- Zr (calorimetric): Debye temperature (lab-measured) 292 K